Values from experiment

Ag2O (film, 3d3/2, approximate value, as-deposited, for Ag) by measurement -> core-level binding energy 374 eV
Al2O3 (film, 2p, thin oxide film on Al metal, Fermi edge coupled, for Al) by measurement -> core-level binding energy 75.6 eV
Ni (2p1/2, for Ni) by measurement -> core-level binding energy 870 eV
Na2IrCl6(H2O)6 (1s, for Na) by measurement -> core-level binding energy 1071.9 eV
FeOOH (O 1s, average of database entries, for O) by measurement -> core-level binding energy 530.8 eV
MoSe2 (film, 3d, unresolved spin-orbit average, sputtered at room temperature, for Se) by measurement -> core-level binding energy 55.2 eV
GaN (N 1s, p-type, Ga-N bonds, for N) by measurement -> core-level binding energy 397.3 eV
BaRuO4 (3d5/2, for Ru) by measurement -> core-level binding energy 285.4 eV
ZnF2 (F 1s, for F) by measurement -> core-level binding energy 685.3 eV
Ag (3d5/2, monochromated Al Kα source, for Ag) by measurement -> core-level binding energy 368.21 eV
U (4f7/2, for U) by measurement -> core-level binding energy 377 eV
Te(OH)6 (3d5/2, for Te) by measurement -> core-level binding energy 577.1 eV